Experimental results

[experimental] CaAlSi (P63, 6-fold stacking, 298 K): unit cell = a = 4.184 Å, c = 26.39 Å
[experimental] Bi5Nb3O15 (setting with long axis a): unit cell = a = 21.011 Å, b = 5.473 Å, c = 5.463 Å
[experimental] GeSe0.95Te0.05 (orthorhombic, 472 K): unit cell = a = 4.399 Å, b = 3.873 Å, c = 10.91 Å
[experimental] MoB (δ, tetragonal): unit cell = c = 16.95 Å
[experimental] Rh2O3 (II, high-pressure form): unit cell = a = 7.243 Å, b = 5.169 Å, c = 5.381 Å
[experimental] Mn3B(PO4)(OH)6 (seamanite): unit cell = c = 6.7 Å
[experimental] MgSiO3 (I41/a, powder, tetragonal garnet): unit cell = a = 11.472 Å, c = 11.398 Å
[experimental] Al60.3Cu30Fe9.7 (P2 pentagonal quasicrystal, period along fivefold axis): unit cell = c = 84.49 Å
[experimental] CsZnCuF6 (Fd-3m, RbNiCrF6 type): unit cell = a = 10.252 Å
[experimental] TlMnF4 (monoclinic, 298 K): unit cell = a = 5.397 Å, b = 5.441 Å, c = 12.484 Å
[experimental] KAlSi3O8 (powder, monoclinic potassium feldspar, natural boron-rich sample, ideal formula given): unit cell = a = 8.582 Å, b = 12.962 Å, c = 7.158 Å
[experimental] P3N3Cl6 (cyclic trimer): unit cell = a = 14.15 Å, b = 6.2 Å, c = 13.07 Å
[experimental] Ho6Al3.33S14 (Ce6Al3.33S14 type): unit cell = a = 9.55 Å, c = 6.07 Å
[experimental] RbVO3: unit cell = a = 5.261 Å, b = 11.425 Å, c = 5.715 Å
[experimental] SmTaO4: unit cell = c = 5.081 Å
[experimental] Ca (cubic): unit cell = a = 5.576 Å
[experimental] (NH4)2MnCl6 (Fm-3m, K2PtCl6 type): unit cell = a = 9.82 Å
[experimental] SrSnF4 (P4/nmm, tetragonal): unit cell = a = 4.175 Å, c = 11.448 Å
[experimental] ZnS (hexagonal): unit cell = a = 3.8 Å, c = 6.23 Å
[experimental] GdCoB4 (298 K): unit cell = a = 5.913 Å
[experimental] Cu0.1Mg0.9O (powder): unit cell = a = 4.215 Å
[experimental] Fe3C (orthorhombic, 298 K): unit cell = a = 4.535 Å, b = 5.089 Å, c = 6.743 Å
[experimental] (NH4)6P6O18(H2O) (R-3): unit cell = a = 15.445 Å, c = 7.553 Å
[experimental] K (Im-3m, bcc, 298 K): unit cell = a = 5.34 Å